Measurements on KNO3 (between modifications II and III, 400.9 K) yield a transition pressure of 0.0101 GPa.